Values from experiment

## CeNi5 (P6/mmm, CaCu5 type)
Experimental results
unit cell: a = 4.882 Å, c = 4.004 Å

## Sm2S3 (I-43d, cubic)
Experimental results
unit cell: a = 8.437 Å